Laboratory data

compound & method & density [g/cm³] \\
\hline
KBr (cubic, given as specific gravity) & experiment & 2.75 \\
Al2O3 (ceramic, 99.9% alumina) & experiment & 3.96 \\
PdP2S7 (amorphous) & experiment & 2.9 \\
MnCr2O4 (cubic, 293 K) & experiment & 4.97 \\
PrN (cubic, 298 K) & experiment & 7.46 \\
CaCO3 (R-3c, calcite, specific gravity of mineral) & experiment & 2.7 \\
TiC (face-centred cubic, 298 K) & experiment & 4.93 \\
B12C3 (boron carbide type) & experiment & 2.52 \\
WO3 & experiment & 7.27 \\
AgGaS2 (298 K) & experiment & 4.702 \\
YCl3 (298 K) & experiment & 2.61 \\
Cs2S & experiment & 4.15 \\
Cr4B (Fddd, D1f, orthorhombic, calculated from the unit cell) & experiment & 6.24 \\
Pb2As2S5 (dufrénoysite, natural mineral, specific gravity) & experiment & 5.553 \\
Pb (initial density of shock-wave samples) & experiment & 11.34 \\
ThP2O7 (Pa-3, powder, α, cubic) & experiment & 4.06 \\
BaNiFe17O27 (P63/mmc, W-type hexaferrite, X-ray density) & experiment & 5.32 \\
Fe0.107Co0.101Ni0.787Mn0.005 & experiment & 8.8 \\
LaCl3 (hexagonal, 298 K) & experiment & 3.848 \\
Al (technical grade) & experiment & 2.7 \\
Ca2B5SiO9(OH)5 (howlite, fine-grained aggregate) & experiment & 2.58 \\
Cu2S (chalcocite, specific gravity of mineral) & experiment & 5.7 \\
Li2SeO4(H2O) (monoclinic) & experiment & 2.565 \\
Be & experiment & 1.852 \\
Se (α-monoclinic) & experiment & 4.4 \\
FeSbS (P21/c, gudmundite, 298 K) & experiment & 6.978 \\
ZnMn2O4 (I41/amd, hetaerolite) & experiment & 5.18 \\
Mg(PH2O2)2(H2O)6 (285 K) & experiment & 1.591 \\
PbO (P4/nmm, litharge) & experiment & 9.2 \\
Fe2(SO4)3 (291 K) & experiment & 3.097 \\
FeF3(H2O)3 (tetragonal, 298 K) & experiment & 2.3 \\
Cr7C3 (film, hexagonal) & experiment & 6.9 \\